Reported measurements

[lab-measured] CsCdCl3 (P63/mmc): unit cell = a = 7.403 Å, c = 18.406 Å
[lab-measured] LuNi4B (P6/mmm, 298 K): unit cell = a = 4.934 Å, c = 6.918 Å